In the laboratory, La0.7Sr0.3Mn0.85Nb0.15O3 shows a saturation moment per atom of 0.52 μB.
In the laboratory, URhGe (spontaneous moment from magnetization) shows a saturation moment per atom of 0.107 μB.
According to lab measurements, Mn0.955Co1.045Ge (Pnma, polycrystal, TiNiSi type, at 7 T, 5 K) has a saturation moment per atom of 1.21 μB.
In the laboratory, ErMn2 (P63/mmc, C14) shows a saturation moment per atom of 2.63 μB.
According to lab measurements, Ti0.95Co0.05O2 (film, printed per Co, grown on Al2O3) has a saturation moment per atom of 0.017 μB.
In the laboratory, Pd0.986Fe0.014 (Fm-3m, polycrystal, fcc, nominal composition, extrapolated to 0 K, 0 K) shows a saturation moment per atom of 0.13 μB.
In the laboratory, Fe0.9Ru0.1 (0 K) shows a saturation moment per atom of 2.02 μB.
In the laboratory, Fe0.8Ni0.2 (extrapolated to 0 K) shows a saturation moment per atom of 2.22 μB.
In the laboratory, Ba3Co2Fe24O41 (Z-type, 0 K) shows a saturation moment per atom of 0.446 μB.
In the laboratory, Fe3O4 (approximate) shows a saturation moment per atom of 0.586 μB.
In the laboratory, NiFe2O4 (Fd-3m, powder, spinel, at 10 kOe, ignited at 1000 C, 4.2 K) shows a saturation moment per atom of 0.303 μB.
According to lab measurements, TmFe10Cr2 (I4/mmm, ThMn12 type, 77 K) has a saturation moment per atom of 0.777 μB.
According to lab measurements, Co (P63/mmc, hcp, ground state, T = 0) has a saturation moment per atom of 1.715 μB.
In the laboratory, Gd3Al2 shows a saturation moment per atom of 4.26 μB.
According to lab measurements, MnAlGe (P4/nmm, Cu2Sb type) has a saturation moment per atom of 0.567 μB.
According to lab measurements, GdFe3 (R-3m, PuNi3 type) has a saturation moment per atom of 0.378 μB.